Values from experiment

- LiOH (P4/nmm, LiOH type, corrected distance, for O-H): bond length (experimental) 0.98 Å
- Mg2SiO4 (wadsleyite (β), mean of six, M3 site, for Mg-O): bond length (experimental) 2.089 Å
- MnWO4 (P2/c, huebnerite, shortest of three distances, for W-O): bond length (experimental) 1.756 Å
- AlP (zincblende, for Al-P, 298 K): bond length (experimental) 2.36 Å
- Fe3S4 (Fd-3m, powder, greigite, tetrahedral site, for Fe-S): bond length (experimental) 2.139 Å
- Ga2S3 (α, defect ZnS type, for Ga-S): bond length (experimental) 2.244 Å
- Al2O3 (R-3c, α, corundum, for Al-O): bond length (experimental) 1.85 Å
- K2SeO4 (Pnma, β-K2SO4 type, normal phase, average over 9 O around K(2), for K-O, 298 K): bond length (experimental) 2.93 Å
- Mn2O3 (Ia-3, bixbyite, for Mn-O): bond length (experimental) 2 Å
- TaF5 (NbF5 type, monoclinic, bridging F, for Ta-F): bond length (experimental) 2.06 Å
- Fe3(SO4)4(H2O)14 (P-1, roemerite, S(1)-O(3), for S-O): bond length (experimental) 1.469 Å
- Al(H2PO4)3 (R-3c, rhombohedral, non-hydroxyl oxygen, for P-O): bond length (experimental) 1.489 Å